Measured properties

composition, source, unit cell
MnSb (NiAs type), experimental, "a = 4.15 Å, c = 5.78 Å"
"Nb0.556N0.444 (P-6m2, γ)", experimental, "a = 2.95 Å, c = 2.772 Å"
"LaMnO3.1 (powder, hexagonal cell, Mn oxidation state 3.20)", experimental, "a = 5.519 Å, c = 13.33 Å"
"Y3AlFe4O12 (Ia-3d, powder, garnet)", experimental, a = 12.27 Å
Al2O3 (η), experimental, a = 7.94 Å
"CaB6 (Pm-3m, CaB6 type)", experimental, a = 4.148 Å
"MnO (Fm-3m, NaCl structure, chemical cell, not the doubled magnetic cell, 80 K)", experimental, a = 4.43 Å
"Ag0.886In0.114 (powder, 311 K)", experimental, a = 4.125 Å